- Mn2P2O7: melting point (measured) 1200 °C
- FeS (P63/mmc, NiAs type): melting point (measured) 1190 °C
- Al6Si2O13 (Pbam, mullite, congruent, metastable conditions, approximate): melting point (measured) 1880 °C
- P (isometric (colorless or yellow)): melting point (measured) 44 °C
- CrF2 (monoclinic distorted rutile type): melting point (measured) 894 °C
- Ga2S3: melting point (measured) 1090 °C
- Ta (bcc): melting point (measured) 3000 °C
- Na3HfF7: melting point (measured) 863 °C